Laboratory data

formula	static permittivity (measured)
Na0.31Bi0.45Sr0.21Ti0.92Mg0.0533Nb0.0267O3 (ceramic, 298 K)	1230
Pb0.965La0.025Ti0.965Mn0.01O2.9525 (ceramic, tetragonal perovskite, isotropic, unpoled ceramic)	210